Measured properties

## FeSnTa2O8 (ferrowodginite, natural mineral)
Experimental results
unit cell: a = 9.415 Å, b = 11.442 Å, c = 5.103 Å

## Ba7Al13 (P-3m1, trigonal, listed as BaAl2, stoichiometry later revised to Ba7Al13)
Experimental results
unit cell: a = 6.1 Å

## BaTiO3 (tetragonal perovskite)
Experimental results
unit cell: a = 3.989 Å, c = 4.029 Å

## Nb0.441Rh0.559 (α3, α1(Ta-Rh) type)
Experimental results
unit cell: a = 2.827 Å, b = 4.77 Å, c = 13.587 Å

## NaSn3Pb15SbTe20 (polycrystal, cubic)
Experimental results
unit cell: a = 6.441 Å

## TiCu4 (Au4Zr type)
Experimental results
unit cell: c = 12.924 Å

## NdAu0.5Ga3.5 (I4/mmm, BaAl4 type)
Experimental results
unit cell: a = 4.324 Å, c = 10.031 Å

## In(OH)3 (Im-3, dzhalindite)
Experimental results
unit cell: a = 7.958 Å

## HgTe (cubic)
Experimental results
unit cell: a = 6.46 Å

## La0.8Sr0.2Co0.85Al0.15O3 (R-3c, polycrystal, rhombohedral perovskite, 298 K)
Experimental results
unit cell: a = 5.421 Å

## Bi2Sr2CaCu2O8 (Bi-2212)
Experimental results
unit cell: a = 5.414 Å, b = 5.418 Å, c = 30.89 Å

## LaSb (Fm-3m, NaCl type)
Experimental results
unit cell: a = 6.475 Å

## KAlSi2O6 (low leucite)
Experimental results
unit cell: a = 13.04 Å, c = 13.85 Å

## MnO (Fm-3m, rocksalt, 298 K)
Experimental results
unit cell: a = 4.447 Å

## Th0.015Nb0.06W0.94O3 (tetragonal)
Experimental results
unit cell: a = 5.293 Å, c = 3.817 Å

## Mn2TiO4 (α, tetragonally distorted spinel, pseudocubic spinel cell)
Experimental results
unit cell: a = 8.726 Å, c = 8.567 Å

## Nb5Si3 (tetragonal)
Experimental results
unit cell: a = 6.578 Å, c = 11.906 Å

## CaMg(B3O4(OH)3)2(H2O)3 (hydroboracite)
Experimental results
unit cell: a = 11.769 Å, b = 6.684 Å, c = 8.235 Å

## Na2BeF4 (α (hexagonal), high-temperature phase)
Experimental results
unit cell: a = 5.27 Å, c = 6.96 Å

## Si (Fd-3m, diamond, high purity, in vacuum, 295.7 K)
Experimental results
unit cell: a = 5.431 Å

## TiSi2 (C54)
Experimental results
unit cell: a = 8.23 Å, b = 4.77 Å, c = 8.58 Å

## RbNiF3 (P63/mmc, 6H)
Experimental results
unit cell: a = 5.84 Å, c = 14.308 Å

## AlCl3 (AlCl3 type)
Experimental results
unit cell: a = 5.93 Å, b = 10.24 Å, c = 6.16 Å

## Zn3N2 (anti-Mn2O3 type)
Experimental results
unit cell: a = 9.74 Å

## KAlSi2O6 (high leucite, cubic)
Experimental results
unit cell: a = 13.43 Å

## Cu6As (P63/mmc, algodonite, hexagonal)
Experimental results
unit cell: a = 2.59 Å, c = 4.234 Å

## Cs2ZnGe3S8 (monoclinic)
Experimental results
unit cell: a = 7.262 Å, b = 16.98 Å, c = 12.623 Å

## Cu3Al (γ' ordered martensite, hexagonal)
Experimental results
unit cell: a = 2.606 Å

## La1.5Ca0.5Co0.97Cr0.03O4 (charge-order cell a_co, nominal composition, approximate)
Experimental results
unit cell: a = 5.436 Å

## La2PdO4 (I4/mmm, powder)
Experimental results
unit cell: a = 4.055 Å, c = 12.62 Å

## Pd2Zn3 (Pm-3m, B2, phase stable above about 600 C)
Experimental results
unit cell: a = 3.04 Å

## YBa2Cu2.87Al0.13O7 (nominal O7, oxygen content not determined)
Experimental results
unit cell: a = 3.843 Å, b = 3.859 Å, c = 11.667 Å